{"formula": "MoO3 (powder, 3d5/2, Au 4f7/2 at 84.0 eV, for Mo, 77 K)", "source": "measured", "core-level binding energy [eV]": 231.9}
{"formula": "PbI2 (4f7/2, for Pb)", "source": "measured", "core-level binding energy [eV]": 138.35}